composition & method & bond length [Å] \\
\hline
NPCl2 (chain polymer, near cis-trans planar chain polymer, for P-N) & experiment & 1.6 \\
Zr (P63/mmc, hcp, for Zr-Zr, 298 K) & experiment & 3.2 \\